Experimental results

## Os (from measured Tc and Debye temperature, Coulomb pseudopotential 0.122, McMillan)
Lab-measured results
electron–phonon coupling constant: 0.382

## Ag0.155Zn0.845
Lab-measured results
electron–phonon coupling constant: 0.289

## Zr0.65Mo0.35 (amorphous, film, from measured Tc, mu* = 0.13, Debye temperature scaled from Zr3Rh, McMillan)
Lab-measured results
electron–phonon coupling constant: 0.67

## V3Ga (Pm-3n, A15)
Lab-measured results
electron–phonon coupling constant: 1.2

## NbSe2 (2H, from Fermi velocity renormalisation, inner K-centred Fermi sheet only, CDW state, 10 K)
Lab-measured results
electron–phonon coupling constant: 1.9

## SnMo6S8 (R-3, Chevrel phase)
Lab-measured results
electron–phonon coupling constant: 1.14

## V3Ga
Lab-measured results
electron–phonon coupling constant: 0.83

## Mo (empirical value)
Lab-measured results
electron–phonon coupling constant: 0.41

## Nb0.056Mo0.209Re0.294Ru0.344Rh0.097 (P63/mmc, hcp)
Lab-measured results
electron–phonon coupling constant: 0.61

## Mg0.70Zn0.20Ga0.10 (amorphous)
Lab-measured results
electron–phonon coupling constant: 0.305

## C8K (from measured Tc and Debye temperature, Coulomb pseudopotential 0.1 assumed, McMillan)
Lab-measured results
electron–phonon coupling constant: 0.3

## Mg2Al3 (R3m, β')
Lab-measured results
electron–phonon coupling constant: 0.42

## Pb0.75Bi0.25 (amorphous, film, tunnelling)
Lab-measured results
electron–phonon coupling constant: 2.7

## SmFeAsO
Lab-measured results
electron–phonon coupling constant: 0.18

## V
Lab-measured results
electron–phonon coupling constant: 0.6

## Zr0.65Pd0.35 (amorphous)
Lab-measured results
electron–phonon coupling constant: 0.6